Experimental results

Experiment gives BaTi0.89Sn0.11O3 (ceramic) a piezoelectric coefficient d33 of 1120 pC/N.
Experiments find that BaTiO3 (ferroelectric phase) has a piezoelectric coefficient d33 of 86 pC/N.
Experiment gives Pb0.988(Ti0.48Zr0.52)0.976Nb0.024O3 (ceramic, tetragonal perovskite, poled ceramic) a piezoelectric coefficient d33 of 374 pC/N.
Experiments find that Ba0.95Ca0.05Ti0.95Zr0.03Sn0.02O3 (ceramic, mixed orthorhombic and tetragonal) has a piezoelectric coefficient d33 of 360 pC/N.
Experiment gives KLiSO4 a piezoelectric coefficient d33 of 5.2 pC/N.
Experiment gives AlN a piezoelectric coefficient d33 of 5.6 pC/N.
Experiment gives PbZn0.3067Nb0.6133Ti0.08O3 ([111] oriented, along [111]) a piezoelectric coefficient d33 of 84 pC/N.
Experiments find that BaTiO3 (tetragonal, single-domain, 298 K) has a piezoelectric coefficient d33 of 85.7 pC/N.
Experiments find that Bi0.5Na0.5TiO3 (ceramic) has a piezoelectric coefficient d33 of 75 pC/N.
Experiment gives K0.44Na0.52Li0.04Nb0.86Ta0.10Sb0.04O3 (ceramic, tetragonal, textured) a piezoelectric coefficient d33 of 416 pC/N.
Experiment gives Na0.792K0.008Ba0.2Nb0.8Ti0.2O3 (ceramic) a piezoelectric coefficient d33 of 38 pC/N.
Experiments find that K0.562Na0.438Nb0.768Ta0.232O3 (perovskite, domain-engineered, poled along [001], 298 K) has a piezoelectric coefficient d33 of 162 pC/N.